Q: What density has been measured for TiCl4 (solid)?
A: 2.1 g/cm³.

Task: give the experimental result for Sn (β, 298 K).
Answer: density 7.3 g/cm³

Q: What density has been measured for Sb (silvery)?
A: 6.7 g/cm³.

Q: What density has been measured for TaCl3 (293 K)?
A: 5 g/cm³.